[experimental] LiNbO3 (film, thin film): static permittivity = 29.3
[experimental] MgAl2O4 (ceramic, microwave frequency): static permittivity = 8.5
[experimental] AgGaSe2 (I-42d, in the basal plane, 300 K): static permittivity = 8.94
[experimental] LiTaO3 (trigonal, clamped, in the basal plane): static permittivity = 41
[experimental] Ba4SrTa4O15 (ceramic, microwave frequency): static permittivity = 32.9
[experimental] Ca(Dy0.5Ta0.5)O3 (ceramic, microwave frequency): static permittivity = 30
[experimental] Ta2O5 (film, at 100 kHz, crystalline, annealed at 650 C): static permittivity = 45.6
[experimental] Li2O (298 K): static permittivity = 8.1
[experimental] BaTiO3 (along a): static permittivity = 2000
[experimental] CuO (tenorite): static permittivity = 13.1
[experimental] LiTaO3 (along c, 298 K): static permittivity = 46
[experimental] LiNbO3 (clamped, from infrared data, along a, 298 K): static permittivity = 43.5
[experimental] BaSO4 (barite, at radio frequency, nine samples, along b): static permittivity = 12.31
[experimental] ZrO2 (tetragonal, orientation average): static permittivity = 34.5
[experimental] Ca2YbTaO6 (ceramic, microwave frequency): static permittivity = 26
[experimental] CaCO3 (Pnma, aragonite, at 1 MHz): static permittivity = 8.67
[experimental] Ta2O5 (film, sputtered, after O2 anneal at 850 C, interfacial layer excluded): static permittivity = 37
[experimental] Al2O3 (ceramic, 99.5% Al2O3, dense, at 8500 MHz, 773 K): static permittivity = 9.82
[experimental] Ba0.85Ca0.15Ti0.90Zr0.10O3 (ceramic, perovskite, microwave sintered, 94.7% dense, 22.6 um grains): static permittivity = 2500
[experimental] KCl (Fm-3m, NaCl structure, at 1 kHz, 300 K): static permittivity = 4.8112
[experimental] GdW0.5Ti1.5O6 (ceramic, microwave frequency): static permittivity = 37.9
[experimental] PbTiO3 (along c): static permittivity = 37
[experimental] Na2W4O13 (ceramic, microwave frequency): static permittivity = 11.2
[experimental] NaCl (static): static permittivity = 5.85